Experimental results

CoTe2 (P-3m1, CdI2 type, quenched) | experimental | unit cell a = 3.78 Å, c = 5.4 Å
GdFeB4 (YCrB4 type, 298 K) | experimental | unit cell c = 3.44 Å
KNb6Cl12O2 (powder) | experimental | unit cell a = 6.79 Å, b = 11.69 Å, c = 12.41 Å
KBr (Fm-3m, NaCl structure) | experimental | unit cell a = 6.58 Å
NbS2 (R3m, rhombohedral) | experimental | unit cell a = 3.33 Å, c = 17.89 Å
BN (cubic) | experimental | unit cell a = 3.62 Å
Ba3FeRu2O9 (P63/mmc) | experimental | unit cell a = 5.73 Å
Ti0.71Cr0.29N (Fm-3m, film, NaCl type, vacuum-arc coating, 0.5 kV bias, probably stressed) | experimental | unit cell a = 4.26 Å
Ba7.96Ga15.99Sn30.05 (I-43m, type-VIII clathrate, 300 K) | experimental | unit cell a = 11.6 Å
SrB8O13 | experimental | unit cell a = 8.41 Å, b = 16.67 Å, c = 13.9 Å
DyMnO3 (orthorhombic) | experimental | unit cell b = 5.79 Å
Li3N (P63/mmc, β) | experimental | unit cell a = 3.55 Å, c = 6.31 Å
Ba(Co0.5Nb0.5)O3 (perovskite, simple perovskite subcell of ordered structure) | experimental | unit cell a = 4.06 Å
BaFe2Al2(PO4)3(OH)3 (kulanite) | experimental | unit cell a = 9.01 Å, b = 12.07 Å, c = 4.93 Å
Ce (Fm-3m, fcc, collapsed low-temperature phase, below -157 C on cooling) | experimental | unit cell a = 4.85 Å
EuNd2O4 (CaFe2O4 type) | experimental | unit cell a = 10.14 Å, b = 12.16 Å
CeRuSn3 (LaRuSn3 type) | experimental | unit cell a = 9.73 Å
VGe2 (powder, C40 (CrSi2 type), metastable, synthesized at high pressure) | experimental | unit cell a = 4.81 Å, c = 6.63 Å
SiC (α, wurtzite) | experimental | unit cell a = 3.08 Å, c = 5.04 Å
BiSCl (298 K) | experimental | unit cell a = 7.7 Å, c = 4.02 Å
Ca5Si6O16(OH)2 (9 Å tobermorite (riversideite), MDO1, orthorhombic) | experimental | unit cell a = 11.16 Å, b = 7.32 Å, c = 37.4 Å
Hg0.7Cr0.3Sr2CaCu2O6.2 (powder, 1212, nominal composition, synthesised at 6 GPa) | experimental | unit cell a = 3.85 Å
CdCl2 (R-3m, CdCl2 type) | experimental | unit cell a = 3.85 Å, c = 17.46 Å
AgAuZn2 (Fm-3m, L2_1 Cu2MnAl type, slow cooled to room temperature) | experimental | unit cell a = 6.29 Å
Li6WO6 | experimental | unit cell a = 8.9 Å, b = 2.88 Å, c = 4.09 Å
MnAs (pyrrhotite type, just above the 45 C transition, 318 K) | experimental | unit cell a = 3.67 Å, c = 5.7 Å
NaAl11O17 (diaoyudaoite) | experimental | unit cell a = 5.6 Å, c = 22.63 Å
Zr5Si3 | experimental | unit cell a = 7.9 Å, c = 5.58 Å
CsEu(SO4)2 (monoclinic, B2 setting, unique axis c) | experimental | unit cell a = 9.38 Å, b = 7.75 Å, c = 5.39 Å
Ni13P3Sn8 (T4, Ni13P3Sn8 type, triclinic) | experimental | unit cell a = 6.48 Å
Cu75Ta25 (film, fcc, metastable phase formed by ion-beam mixing, nominal film composition) | experimental | unit cell a = 3.88 Å
TiS0.8Se1.2 (P-3m1, CdI2 type) | experimental | unit cell a = 3.48 Å, c = 5.9 Å